What is the gap of strontium iron niobate? It is approximately 2.06 eV.

With a gap of 1.9 eV, iron(III) oxychloride (FeOCl) is a semiconductor.

With a gap of 2.5 eV, Fe10Ti10O35 is a semiconductor.

The gap of Fe3Si5Y2 is 0 eV, as it is metallic.

YbFO (YbFeO3) is known to have a gap of about 2.1 eV.

The valence and conduction bands of iron tetraphosphide (FeP4) are separated by 0.32 eV.